Reported measurements

Q: What refractive index has been measured for Fe4Ti3SbO13(OH) (P21/m, at 589 nm, derbylite, greatest principal value)?
A: 2.51.

Q: What refractive index has been measured for Na0.482Ca0.518Al1.518Si2.482O8 (at 589 nm, plagioclase (labradorite), high-temperature, least principal value)?
A: 1.5547.

Q: What refractive index has been measured for Al2O3 (at 630 nm, α, along c)?
A: 1.76.

Task: give the experimental result for Gd2SiO5 (scintillator).
Answer: refractive index 1.85